Laboratory data

Experiment gives Sc2O3 (effective thermionic work function at T, 1700 K) a work function of 4.04 eV.